In the laboratory, SrS (from exciton doublet at absorption edge) shows a spin-orbit splitting of the valence band of 0.12 eV. In the laboratory, RbCl (77 K) shows a spin-orbit splitting of the valence band of 0.14 eV. In the laboratory, InSb (F-43m, zincblende, 100 K) shows a spin-orbit splitting of the valence band of 0.85 eV. According to lab measurements, ZnS (P63mc, wurtzite, 298 K) has a spin-orbit splitting of the valence band of 0.086 eV.